When Te (enthalpy of formation of gaseous atoms at 298 K, 298 K) is measured, the cohesive energy is 215.6 kJ/mol.
Researchers measured Cu (enthalpy of atomization at room temperature, 298 K) and found that its cohesive energy is 338 kJ/mol.
Researchers measured Ag and found that its cohesive energy is 284 kJ/mol.
Researchers measured Cu (atomization enthalpy at 298 K, 298 K) and found that its cohesive energy is 338 kJ/mol.
When Sn (β (white tin), standard enthalpy of atomization, 298 K) is measured, the cohesive energy is 302 kJ/mol.
When Gd (enthalpy of atomisation at 298 K, not 0 K, 298 K) is measured, the cohesive energy is 397.5 kJ/mol.
When Al (atomisation enthalpy at 298 K, 298 K) is measured, the cohesive energy is 326.4 kJ/mol.
Researchers measured Zr (enthalpy of atomisation at 298 K, not 0 K, 298 K) and found that its cohesive energy is 610 kJ/mol.
When K (0 K) is measured, the cohesive energy is 90 kJ/mol.
When MnO2 (enthalpy of atomisation at 298 K, 298 K) is measured, the cohesive energy is 1299.1 kJ/mol.
Researchers measured Fe (heat of atomization at 25 C, 298 K) and found that its cohesive energy is 416 kJ/mol.
Researchers measured Cd (hcp) and found that its cohesive energy is 112.1 kJ/mol.
When Nd (sublimation (atomisation) enthalpy) is measured, the cohesive energy is 328 kJ/mol.